Laboratory data

Q: What effective paramagnetic moment has been measured for (NH4)2Ni(SO4)2(H2O)6 (for Ni)?
A: 3.21 μB.

Task: give the experimental result for TmNi2P2 (for Tm).
Answer: effective paramagnetic moment 7.41 μB

Q: What effective paramagnetic moment has been measured for UGe2 (orthorhombic, Curie-Weiss fit above 450 K, for U, along [010], 450 to 800 K)?
A: 3.6 μB.

Task: give the experimental result for Cr2O3 (R-3c, corundum, for Cr).
Answer: effective paramagnetic moment 3.86 μB

Task: give the experimental result for DyNi2Si2 (for Dy).
Answer: effective paramagnetic moment 10.7 μB

Q: What effective paramagnetic moment has been measured for K2VF6 (for V)?
A: 2.01 μB.

Q: What effective paramagnetic moment has been measured for Ti6O11 (per Ti atom, Curie-Weiss fit with temperature-independent term, above the transition up to 500 K, for Ti)?
A: 0.481 μB.

Q: What effective paramagnetic moment has been measured for Zn0.999845Mn0.000155 (polycrystal, 155 ppm Mn, cold-rolled, common value above 27 ppm, for Mn)?
A: 4.28 μB.

Task: give the experimental result for TmS (polycrystal, for Tm).
Answer: effective paramagnetic moment 7.19 μB

Task: give the experimental result for Fe0.11Co0.89As3 (Im-3, skutterudite, for Fe).
Answer: effective paramagnetic moment 2.71 μB

Task: give the experimental result for CeCuAs2 (P4/nmm, ZrCuSi2 type, low-temperature regime, for Ce, in the basal plane).
Answer: effective paramagnetic moment 2.33 μB

Q: What effective paramagnetic moment has been measured for K2WCl6 (for W, 298 K)?
A: 1.43 μB.

Q: What effective paramagnetic moment has been measured for Tb (apparent moment at ordinary temperatures, for Tb)?
A: 9.77 μB.

Q: What effective paramagnetic moment has been measured for UNSe (P4/nmm, PbFCl type, for U)?
A: 2.03 μB.

Task: give the experimental result for VI2 (P-3m1, CdI2 type, for V).
Answer: effective paramagnetic moment 4.07 μB

Q: What effective paramagnetic moment has been measured for NdRh4B4 (P42/nmc, CeCo4B4 type, fit 20-300 K, sample with about 15% of Nd in NdRh6B4 impurity, for Nd)?
A: 3.58 μB.

Q: What effective paramagnetic moment has been measured for Fe(NH4)(SO4)2(H2O)12 (for Fe)?
A: 5.92 μB.

Q: What effective paramagnetic moment has been measured for PrO2 (for Pr, 296 K)?
A: 2.61 μB.

Q: What effective paramagnetic moment has been measured for UFe4P12 (Im-3, filled skutterudite, Curie-Weiss fit above 400 K, for U)?
A: 3 μB.

Task: give the experimental result for CePtAl2 (Cmcm, polycrystal, MgCuAl2 type, fit above 100 K, for Ce).
Answer: effective paramagnetic moment 2.42 μB

Q: What effective paramagnetic moment has been measured for Pr2(SO4)3(H2O)8 (for Pr)?
A: 3.62 μB.

Q: What effective paramagnetic moment has been measured for Co2SiO4 (Pnma, orthorhombic, for Co)?
A: 5.09 μB.

Task: give the experimental result for CsMg0.99Co0.01Cl3 (fit below 25 K, for Co, in the basal plane).
Answer: effective paramagnetic moment 3.5 μB

Task: give the experimental result for MnS2 (Pa-3, pyrite, for Mn).
Answer: effective paramagnetic moment 6.1 μB